composition, source, thermal conductivity [W/(m K)]
"Mo (bcc, 473 K)", experimental, 125
"Al2O3 (ceramic, 99.5% purity)", experimental, 34
SiO2 (quartz), experimental, 7.7
"Lu (along c, 194 K)", experimental, 25
"SiO2 (amorphous, fused silica, 400 K)", experimental, 1.51
"Lu (in the basal plane, 200 K)", experimental, 15
ZrO2 (1773 K), experimental, 1.5
Pt, experimental, 67
WC (373 K), experimental, 86
"TiB2 (ceramic, 1273 K)", experimental, 78.1
Ta (298 K), experimental, 62.8
"CuO (ceramic, 422 K)", experimental, 13.5
"Al2O3 (ceramic, refractory alumina, 873.2 K)", experimental, 9.2
CrB2, experimental, 30.98
"Cu (polycrystal, 99.95% pure, annealed, 298 K)", experimental, 398
Sb (773 K), experimental, 19.7
"H2O (ice, bulk ice, not single crystal, 193 K)", experimental, 3.18
"Ag (purest grade, 173 K)", experimental, 419
"Al (99.75% pure, 83 K)", experimental, 255
"TaB2 (ceramic, hexagonal, 473 K)", experimental, 13.8
Nb (1473 K), experimental, 75
"Mg2SiO4 (forsterite, Cr-doped laser crystal)", experimental, 4.7
"BN (polycrystal, pyrolytic, 4.4% porosity, in the basal plane, 200 K)", experimental, 480
Lu3Al5O12 (298 K), experimental, 8.3